Values from experiment

Experiments find that ZnO has a melting point of 2243 K.
Experiment gives Pb (approximate, commercial purity) a melting point of 600 K.